Measured properties

Task: give the experimental result for MnSiO3 (triclinic).
Answer: melting point 1543 K